When K2Na2Sn3S8 (monoclinic) is measured, the band gap is 2.38 eV.
When InAs (lightly doped, 300 K) is measured, the band gap is 0.4 eV.